Values from experiment

According to lab measurements, Na2Mg3Al2Si8O22(OH)2 (glaucophane, from refitted heat capacity equation, 298 K) has a heat capacity of 642 J/(mol K).
In the laboratory, TiO (s-A (low-temperature), 298 K) shows a heat capacity of 40 J/(mol K).
According to lab measurements, SnO2 (P42/mnm, cassiterite, 293 to 340 K) has a heat capacity of 58 J/(mol K).
In the laboratory, P (yellow, 282 K) shows a heat capacity of 24 J/(mol K).
According to lab measurements, Si3N4 (bulk) has a heat capacity of 100 J/(mol K).
According to lab measurements, Al2O3 (sapphire, 300 K) has a heat capacity of 79 J/(mol K).
In the laboratory, Ir (fcc, 273 K) shows a heat capacity of 25 J/(mol K).
According to lab measurements, S (273 K) has a heat capacity of 23 J/(mol K).
In the laboratory, KReO4 (I41/a, 298 K) shows a heat capacity of 123 J/(mol K).
According to lab measurements, Lu (mean over 0-100 C, 273 to 373 K) has a heat capacity of 27 J/(mol K).
According to lab measurements, Mg2SiO4 (Fd-3m, ringwoodite, 300 K) has a heat capacity of 113 J/(mol K).
According to lab measurements, Si (300 K) has a heat capacity of 20 J/(mol K).
In the laboratory, Na2HPO4(H2O)7 (298 K) shows a heat capacity of 362 J/(mol K).
According to lab measurements, Cu (calorimeter cylinder, used between about 0 and 80 C) has a heat capacity of 25 J/(mol K).
According to lab measurements, SiO2 (amorphous, vitreous silica, 273 K) has a heat capacity of 42 J/(mol K).
According to lab measurements, HfC (298 K) has a heat capacity of 38 J/(mol K).